When KMo4O6 (P4/mbm, form II (high-pressure)) is measured, the unit cell is a = 9.61 Å, c = 2.95 Å.
When KMnO4 (orthorhombic) is measured, the unit cell is a = 9.11 Å.
Researchers measured PdBi2 (α (mC12)) and found that its unit cell is a = 12.74 Å, b = 4.25 Å, c = 5.67 Å.
When Si8Mg2Al2O20(OH)2(H2O)8 (palygorskite, monoclinic) is measured, the unit cell is a = 5.24 Å, b = 17.83 Å, c = 12.78 Å.
When Rh5Si3 (Rh5Ge3 type) is measured, the unit cell is c = 3.89 Å.
Researchers measured Fe3N (ε (B8_1)) and found that its unit cell is a = 2.71 Å, c = 4.38 Å.
Researchers measured PuPt (CrB type) and found that its unit cell is a = 3.82 Å, b = 10.69 Å, c = 4.43 Å.
When GeTe (Fm-3m, cubic) is measured, the unit cell is a = 6.02 Å.